Measured properties

[measured] CdSe (hexagonal, 297 K): unit cell = a = 4.3 Å, c = 7.011 Å
[measured] Ce0.70B6 (metal-deficient limit of homogeneity range): unit cell = a = 4.141 Å
[measured] BaPt2Sb2 (polycrystal, monoclinic variant of CaBe2Ge2 type): unit cell = a = 6.702 Å, b = 6.752 Å, c = 10.47 Å
[measured] Cu7.3GeS5.3Br0.7 (cubic): unit cell = a = 9.953 Å
[measured] CuInSnSe4 (F-43m, film, sphalerite, cubic sphalerite subcell, spray pyrolysis): unit cell = a = 5.69 Å
[measured] SnS2 (P-3m1, CdI2 type (C6)): unit cell = c = 5.901 Å
[measured] Mn (I-43m, α, high-purity sublimed Mn): unit cell = a = 8.894 Å
[measured] AgGaGe4Se10 (orthorhombic): unit cell = a = 12.413 Å
[measured] Co3V2O8 (orthorhombic stable form, Abam setting): unit cell = a = 8.31 Å, b = 6.03 Å, c = 11.48 Å
[measured] Pb7As9S20 (rathite III): unit cell = a = 24 Å, b = 7.91 Å, c = 8.43 Å
[measured] CeO2 (Fm-3m, ceramic, fluorite): unit cell = a = 5.415 Å
[measured] ZnIn2S4 (cubic): unit cell = a = 10.62 Å